{"formula": "PbTiO3 (tetragonal perovskite, 298 K)", "source": "experimental", "piezoelectric coefficient d15 [pC/N]": 65}
{"formula": "Ba0.917Ca0.083TiO3 (ceramic, tetragonal perovskite, poled)", "source": "experimental", "piezoelectric coefficient d15 [pC/N]": 242}
{"formula": "BaTiO3 (ceramic, tetragonal perovskite, polarized ceramic, 298 K)", "source": "experimental", "piezoelectric coefficient d15 [pC/N]": 183}
{"formula": "Ba0.917Ca0.083TiO3 (ceramic, poled; 95 wt% BaTiO3, 5 wt% CaTiO3, 298 K)", "source": "experimental", "piezoelectric coefficient d15 [pC/N]": 242}
{"formula": "LiNbO3", "source": "experimental", "piezoelectric coefficient d15 [pC/N]": 66.38}
{"formula": "ZnO (P63mc, wurtzite)", "source": "experimental", "piezoelectric coefficient d15 [pC/N]": -12}
{"formula": "BaTiO3 (ceramic, tetragonal perovskite, polarized ceramic, 298 K)", "source": "experimental", "piezoelectric coefficient d15 [pC/N]": 270}
{"formula": "Pb0.988(Ti0.48Zr0.52)0.976Nb0.024O3 (ceramic, poled)", "source": "experimental", "piezoelectric coefficient d15 [pC/N]": 584}